Measurements on SiO2 (amorphous, fused quartz, 473 K) yield a thermal conductivity of 1.6 W/(m K). Measurements on InSb yield a thermal conductivity of 19 W/(m K). By experiment, one obtains for BeO (P63mc, ceramic, wurtzite) a thermal conductivity of 209 W/(m K). Measurements on Ti0.95Ta0.05S2 (polycrystal, lattice part, in-plane direction of sintered sample, in the basal plane, 700 K) yield a thermal conductivity of 1.1 W/(m K). Measurements on Ba(OH)2(H2O)8 (296 K) yield a thermal conductivity of 1.3 W/(m K). By experiment, one obtains for BeO (ceramic, α, 99.5% BeO, 2.90 g/cm3, 1073 K) a thermal conductivity of 29 W/(m K). Measurements on Y2.7Yb0.3Al5O12 (Ia-3d, garnet, 10 at% Yb-doped, approximate) yield a thermal conductivity of 4.8 W/(m K). Measurements on TaC0.7 (approximate value, 293 K) yield a thermal conductivity of 11 W/(m K). By experiment, one obtains for ZrB2 (300 K) a thermal conductivity of 58 W/(m K). By experiment, one obtains for Al2Si4O10(OH)2 (pyrophyllite, normal to plane, typical value, 298 K) a thermal conductivity of 2 W/(m K). Measurements on Pt0.8Ir0.2 (273 K) yield a thermal conductivity of 18 W/(m K). Measurements on Ba8Ga16.4Sn25.0Ge4.6 (clathrate-VIII, 298 K) yield a thermal conductivity of 1 W/(m K).